{"formula": "U3Si (tetragonal, 298 K)", "source": "experimental", "standard entropy [J/(mol K)]": 174}
{"formula": "ThOSe (P4/nmm, PbFCl type, 298.15 K)", "source": "experimental", "standard entropy [J/(mol K)]": 94}
{"formula": "PbCO3 (Pnma, cerussite, 298 K)", "source": "experimental", "standard entropy [J/(mol K)]": 131}
{"formula": "C (fullerene C70, 298 K)", "source": "experimental", "standard entropy [J/(mol K)]": 6.6}
{"formula": "SrBr2 (α, 298 K)", "source": "experimental", "standard entropy [J/(mol K)]": 144}
{"formula": "K2SO4 (arcanite)", "source": "experimental", "standard entropy [J/(mol K)]": 176}
{"formula": "Na4CaSi3O9 (298 K)", "source": "experimental", "standard entropy [J/(mol K)]": 310}
{"formula": "MoS2 (molybdenite, 298.15 K)", "source": "experimental", "standard entropy [J/(mol K)]": 63}
{"formula": "LiBr (cubic, 298 K)", "source": "experimental", "standard entropy [J/(mol K)]": 74}
{"formula": "Cr2O3 (eskolaite, 298 K)", "source": "experimental", "standard entropy [J/(mol K)]": 81}
{"formula": "MgCl2(H2O)6 (298 K)", "source": "experimental", "standard entropy [J/(mol K)]": 366}
{"formula": "HgS (cinnabar, 298 K)", "source": "experimental", "standard entropy [J/(mol K)]": 82}
{"formula": "UO2(OH)2 (α, orthorhombic, 298.15 K)", "source": "experimental", "standard entropy [J/(mol K)]": 128}
{"formula": "CdO (cubic)", "source": "experimental", "standard entropy [J/(mol K)]": 55}
{"formula": "Sb2O5", "source": "experimental", "standard entropy [J/(mol K)]": 125}
{"formula": "NH4F (P63mc, wurtzite (B4), 298 K)", "source": "experimental", "standard entropy [J/(mol K)]": 72}
{"formula": "Ga (298 K)", "source": "experimental", "standard entropy [J/(mol K)]": 41}
{"formula": "Sn (Fd-3m, grey, 298 K)", "source": "experimental", "standard entropy [J/(mol K)]": 44}
{"formula": "As (α-As, 298 K)", "source": "experimental", "standard entropy [J/(mol K)]": 36}
{"formula": "Mn5Si3 (hexagonal, 298 K)", "source": "experimental", "standard entropy [J/(mol K)]": 238}
{"formula": "MoO2Cl2 (298 K)", "source": "experimental", "standard entropy [J/(mol K)]": 142}
{"formula": "C (diamond, 298 K)", "source": "experimental", "standard entropy [J/(mol K)]": 2}
{"formula": "CaSiO3 (wollastonite, 298 K)", "source": "experimental", "standard entropy [J/(mol K)]": 82}
{"formula": "VO (298 K)", "source": "experimental", "standard entropy [J/(mol K)]": 39}
{"formula": "Bi2Te3 (298 K)", "source": "experimental", "standard entropy [J/(mol K)]": 261}
{"formula": "LaI3 (orthorhombic)", "source": "experimental", "standard entropy [J/(mol K)]": 213}
{"formula": "Ca(IO3)2", "source": "experimental", "standard entropy [J/(mol K)]": 230}
{"formula": "CuAsSe2 (298 K)", "source": "experimental", "standard entropy [J/(mol K)]": 156}
{"formula": "Tl2Te (298 K)", "source": "experimental", "standard entropy [J/(mol K)]": 174}
{"formula": "VN (298 K)", "source": "experimental", "standard entropy [J/(mol K)]": 37}
{"formula": "CaSO4 (α, 298 K)", "source": "experimental", "standard entropy [J/(mol K)]": 108}
{"formula": "CaSO4(H2O)0.5 (β, 298.15 K)", "source": "experimental", "standard entropy [J/(mol K)]": 134}